Al₂Pt has a gap of 0 eV. It is a metal. SrAl₁₂O₁₉ is an insulator. Its gap is around 7.6 eV.